- K2Ca4Be4Al2Si24O60(H2O) (at 589 nm, milarite): refractive index (experimental) 1.5